SrTa2O6 | measured | static permittivity 110
AlN (P63mc, wurtzite, along c) | measured | static permittivity 9.5
Al2O3 (corundum, frequency printed as 10^10-10^13 Hz, in the basal plane, 298 K) | measured | static permittivity 9.3
SiO2 (amorphous, fused silica, at 100 MHz) | measured | static permittivity 3.8
Pb0.94La0.06(Zr0.65Ti0.35)0.985O3 (ceramic) | measured | static permittivity 1210
Sr0.8Ca0.2Bi4Ti4O15 (ceramic, Fe2O3 added, 298 K) | measured | static permittivity 143.7
SrWO4 (ceramic, microwave frequency) | measured | static permittivity 7.9
Si3N4 (ceramic, at 1 MHz, spherical filler, 298 K) | measured | static permittivity 8.3
LaBO3 (ceramic, microwave frequency) | measured | static permittivity 12.5
Na0.76Ca0.24Al1.24Si2.76O8 (plagioclase, radio frequency, natural sample) | measured | static permittivity 6.03
ZnTa2O6 (ceramic, microwave frequency) | measured | static permittivity 30.3
PbS (Fm-3m, rock salt) | measured | static permittivity 174
Pb(Zr0.52Ti0.48)O3 (film, perovskite, 200 nm film on fused silica, in-plane field) | measured | static permittivity 650
LiNbO3 (clamped (constant strain), in the basal plane, 298 K) | measured | static permittivity 43
Bi3NbO7 (ceramic, microwave frequency, sintered at 930 C) | measured | static permittivity 98
NiFe2O4 (at 4.5 GHz, lossy (imaginary part 3.52), 298 K) | measured | static permittivity 13.4
Ba0.85Ca0.15Ti0.9Zr0.1O3 (ceramic, rhombohedral-tetragonal phase boundary, 298 K) | measured | static permittivity 3000
BaMn0.5Ti0.5O3 (ceramic, at 5.75 GHz) | measured | static permittivity 45
NaBr | measured | static permittivity 6.1
LiTaO3 (clamped, high frequency, in the basal plane) | measured | static permittivity 41
Li2Ti0.85Al0.075Nb0.075O3 (ceramic, rock salt structure, microwave frequency, approximate) | measured | static permittivity 21.2
CaMg0.2Ta0.4Ti0.4O3 (ceramic, perovskite, microwave frequency) | measured | static permittivity 60
Ta2O5 (film, rf-sputtered gate insulator, room-temperature process) | measured | static permittivity 20.3
InAs (zincblende, 298 K) | measured | static permittivity 14.6